Cu (from elastic constants extrapolated to 0 K, elastic) | measured | Debye temperature 340 K
Dy (α′, at 0 K, elastic) | measured | Debye temperature 183 K